Experimental results

Ge (maximum, for Te) | lab-measured | solid solubility 6e+18 per cm³
Si (maximum, approximate, for B) | lab-measured | solid solubility 5e+20 per cm³